Values from experiment

[measured] U (Im-3m, γ (bcc), least-squares fit to several data sets, for U): activation energy of diffusion = 26 kcal/mol
[measured] Cr0.0947Fe0.9053 (polycrystal, fcc, for Ni): activation energy of diffusion = 63 kcal/mol
[measured] RbAl11O17 (β-Al2O3, for Rb, in the basal plane, 473 to 673 K): activation energy of diffusion = 7.2 kcal/mol
[measured] Fe (Fm-3m, polycrystal, γ, for Ni): activation energy of diffusion = 67 kcal/mol